It takes 2.01 eV to lift an electron across the gap of CsCdTmTe3. The conduction band of Cs2AgTlBr6 lies approximately 0.95 eV above its valence band.